{"formula": "K1.25Pb3.5Bi7.25Se15", "source": "experimental", "monoclinic angle β [°]": 98.85}
{"formula": "BaCdCrF7 (BaMnGaF7 type)", "source": "experimental", "monoclinic angle β [°]": 91.36}